Experimental results

compound	static permittivity (experimental)
Ca(Nd0.5Nb0.5)O3 (ceramic, perovskite, microwave frequency)	25
CaMg(CO3)2 (R-3, dolomite, at 75 cm wavelength (about 400 MHz), in the basal plane)	7.8